Values from experiment

| compound | volume thermal expansion coefficient [10⁻⁶/K], measured |
|---|---|
| Zr (300 K) | 16.3 |
| Cu (1200 K) | 69.7 |